Reported measurements

- La1.75Bi0.05Sr0.2CuO4: superconducting temperature (measured) 38 K
- B4Rh4Tm (B4CeCo4 type (tP18)): superconducting temperature (measured) 9.8 K